As measured, Pb0.92La0.08(Zr0.65Ti0.35)0.98O3 (film, r33, (111)-oriented film on SrTiO3) is found to have a Pockels coefficient of 90 pm/V.
LiNbO3 (at 633 nm, r13, 298 K) was studied experimentally, and its Pockels coefficient equals 8.6 pm/V.
PbTiO3 (at 633 nm, tetragonal 4mm, r13, clamped (high frequency)) was studied experimentally, and its Pockels coefficient equals 13.8 pm/V.
LiTaO3 (effective linear coefficient r_c) was studied experimentally, and its Pockels coefficient equals 22 pm/V.
KTa0.65Nb0.35O3 (r33) was studied experimentally, and its Pockels coefficient equals 300 pm/V.
As measured, RbH2PO4 (r63, unclamped) is found to have a Pockels coefficient of 15.5 pm/V.
As measured, Bi4Ge3O12 (at 630 nm, eulytite, r41) is found to have a Pockels coefficient of 1 pm/V.
As measured, LiNbO3 (at 632.8 nm, 3m, r33, clamped) is found to have a Pockels coefficient of 30.8 pm/V.
InP (at 1208 nm, r41, unclamped) was studied experimentally, and its Pockels coefficient equals -1.49 pm/V.
As measured, KNbO3 (r51) is found to have a Pockels coefficient of 105 pm/V.
As measured, LiNbO3 (trigonal (3m), r22, high frequency (clamped)) is found to have a Pockels coefficient of 3.4 pm/V.
As measured, SiO2 (at 632.8 nm, quartz, r11) is found to have a Pockels coefficient of -0.45 pm/V.
As measured, LiNbO3 (at 500 nm, r13) is found to have a Pockels coefficient of 9 pm/V.
GaAs (r41, wavelength 0.8-10 um) was studied experimentally, and its Pockels coefficient equals 1.2 pm/V.
La3Ga5.5Ta0.5O14 (r25 (r231), unclamped, 298 K) was studied experimentally, and its Pockels coefficient equals 0.75 pm/V.
As measured, KH2PO4 (at 632.8 nm, r63, unclamped, 298 K) is found to have a Pockels coefficient of -11 pm/V.
As measured, SiO2 (at 600 nm, quartz, r41 = -r52) is found to have a Pockels coefficient of -0.2 pm/V.
As measured, GaP (at 560 nm, r41) is found to have a Pockels coefficient of -1.07 pm/V.
LiTaO3 (at 633 nm, trigonal 3m, r13, clamped (high frequency)) was studied experimentally, and its Pockels coefficient equals 7 pm/V.
As measured, ZnS (at 600 nm, β, r41) is found to have a Pockels coefficient of 2.1 pm/V.
As measured, Bi4Ge3O12 (I-43d, eulytite type, r41, dc) is found to have a Pockels coefficient of 1.03 pm/V.
As measured, ZnS (zincblende, r41, unclamped, 546-633 nm) is found to have a Pockels coefficient of 2.1 pm/V.
KNbO3 (orthorhombic, r33, unclamped) was studied experimentally, and its Pockels coefficient equals 63.4 pm/V.
As measured, Bi12TiO20 (sillenite, r41) is found to have a Pockels coefficient of 5.7 pm/V.
BaTiO3 (at 633 nm, r51) was studied experimentally, and its Pockels coefficient equals 1640 pm/V.
LiNbO3 (at 633 nm, r222 (r22), unclamped, absolute value, doped with 2% ZrO2, 298 K) was studied experimentally, and its Pockels coefficient equals 5.2 pm/V.
LiTaO3 (at 3390 nm, effective rc, clamped) was studied experimentally, and its Pockels coefficient equals 22.3 pm/V.
LiNbO3 (at 633 nm, trigonal 3m, r33, clamped (high frequency)) was studied experimentally, and its Pockels coefficient equals 30.8 pm/V.
As measured, LiNbO3 (at 633 nm, r13, 1 MHz to 1 THz) is found to have a Pockels coefficient of 8.6 pm/V.
NH4H2AsO4 (tetragonal, point group -42m, r63, unclamped) was studied experimentally, and its Pockels coefficient equals 9.2 pm/V.
GaAs (at 10600 nm, r41, clamped) was studied experimentally, and its Pockels coefficient equals 1.5 pm/V.
SiO2 (quartz, r_xxx, clamped) was studied experimentally, and its Pockels coefficient equals 0.23 pm/V.